The valence and conduction bands of iron monosilicide are separated by about 0.06 eV.

For magnesium silicide (Mg₂Si), Eg = 0.78 eV.